As measured, CsI is found to have a static permittivity of 6.31. As measured, Yb2O3 is found to have a static permittivity of 12. As measured, TiO2 (film, polycrystalline MOCVD film on S-treated GaAs, annealed 350 C, MOS capacitor at 1 MHz) is found to have a static permittivity of 66. BeO (ceramic, 99% beryllia, at 25 GHz, 298 K) was studied experimentally, and its static permittivity equals 6. As measured, Si3N4 (ceramic, at 1 MHz) is found to have a static permittivity of 7.5. As measured, PbTe (Fm-3m, rock-salt) is found to have a static permittivity of 425. BeO (ceramic, at 1 MHz, 99.5% pure, 298 K) was studied experimentally, and its static permittivity equals 6.8. BaTiO3 (ceramic, polarized, from industrial-grade raw materials) was studied experimentally, and its static permittivity equals 1200. LiTaO3 (unclamped (constant stress), in the basal plane) was studied experimentally, and its static permittivity equals 53.6. TiO2 (at 1 MHz, along a, 298 K) was studied experimentally, and its static permittivity equals 85.8. K0.47Na0.53NbO3 (clamped (constant strain), poled along pseudocubic [001], along a) was studied experimentally, and its static permittivity equals 2162. As measured, (NH4)2SO4 (along c, 298 K) is found to have a static permittivity of 9. MgO (from oscillator fit to reflectance, 295 K) was studied experimentally, and its static permittivity equals 9.64. ZnO (hexagonal, constant stress, in the basal plane) was studied experimentally, and its static permittivity equals 9.16. As measured, Ba0.75Ca0.25TiO3 (ceramic, at 1 kHz, sintered at 1350 C, grain size 0.70 um, 298 K) is found to have a static permittivity of 839.9. As measured, Ba4(Nd0.9Bi0.1)9.333Ti18O54 (ceramic, microwave frequency) is found to have a static permittivity of 84.1. As measured, NaNO2 (small alternating voltage, along a, 298 K) is found to have a static permittivity of 6. As measured, PbZn0.3033Nb0.6067Ti0.09O3 (tetragonal perovskite, constant stress (free), poled along [001], along [001], 403 K) is found to have a static permittivity of 1880. GaN (constant strain (clamped), along c) was studied experimentally, and its static permittivity equals 11.2. AlN (substrate material) was studied experimentally, and its static permittivity equals 8.5. As measured, P (yellow, at 375 MHz, 293 K) is found to have a static permittivity of 4.1. As measured, Al2O3 (R-3c, ceramic, α (corundum), at 1 kHz, 99.5% alumina, 3.87 g/cm3, 298 K) is found to have a static permittivity of 9.8. Ba0.85Ca0.15Zr0.1Ti0.9O3 (film, tetragonal, at 1 kHz, maximum near zero bias, epitaxial film on SrTiO3, along [110], 298 K) was studied experimentally, and its static permittivity equals 546. Zn1.4Ti0.267Zr0.133Fe1.2O4 (α) was studied experimentally, and its static permittivity equals 40.